compound & method & electron mass [m_e] \\
\hline
InAs (cubic) & experiment & 0.023 \\
ZnS (F-43m, zincblende, polaron mass) & experiment & 0.221 \\
Ge (mean effective mass) & experiment & 0.22 \\
CuInTe2 (density-of-states, from transport analysis) & experiment & 0.16 \\
HgS0.05Se0.95 (n-type, 4 to 6e17 cm-3 at 77 K) & experiment & 0.007 \\
Bi0.83Sb0.17 (6.4e+14 carriers per cm³, cyclotron mass at Fermi level, L-point ellipsoid axis, along C2) & experiment & 0.0635 \\
HgTe0.5Se0.5 (F-43m, polycrystal, 4.8e+17 carriers per cm³, zincblende, 77 K) & experiment & 0.022 \\
InSb (at liquid helium temperature, parabolic band analysis) & experiment & 0.0148 \\
CuInSe2 (n-type) & experiment & 0.09 \\
Pb0.96Mn0.04Te (Fm-3m, 1e+19 carriers per cm³, NaCl type, conductivity mass, n-type) & experiment & 0.081 \\
CdGeAs2 (n-type, band edge, in the basal plane, 4 K) & experiment & 0.039 \\
GaN (isotropic, conduction band minimum) & experiment & 0.2 \\
Cu2O & experiment & 0.93 \\
PbS (Fm-3m, NaCl type) & experiment & 0.1 \\
ZnSe (zincblende) & experiment & 0.14 \\
SiC (approximate) & experiment & 0.8 \\
PbTe (Fm-3m, cubic, longitudinal) & experiment & 0.22 \\
HgTe (along [111]) & experiment & 0.028 \\
InSb (n-type, approximate value, 4 K) & experiment & 0.014 \\
Ge (density-of-states, including four valleys) & experiment & 0.56 \\
GaAs (n-type, lowest valley) & experiment & 0.068 \\
PbTe (density-of-states, single parabolic band analysis, n-type, 773 K) & experiment & 0.42 \\
ZnSe (cubic) & experiment & 0.13 \\
CuCl (γ) & experiment & 0.415 \\
SnO2 (P42/mnm, rutile) & experiment & 0.24 \\
InAs0.535Sb0.465 (n-type; reflectivity, Faraday rotation or electrical, 300 K) & experiment & 0.0112 \\
PbTe (longitudinal) & experiment & 0.27 \\
PbS (Fm-3m, rock salt, L valley, transverse, 4.2 K) & experiment & 0.08 \\
C (diamond, transverse) & experiment & 0.28 \\
HgTe (weighted average over directions) & experiment & 0.03 \\
PbBi4Te7 (P-3m1, effective carrier mass, strongly degenerate n-type) & experiment & 0.29 \\
PbTe (longitudinal, 300 K) & experiment & 0.35 \\